- (NH4)3FeCl5 (powder): unit cell (measured) a = 8.687 Å, b = 10.006 Å, c = 12.687 Å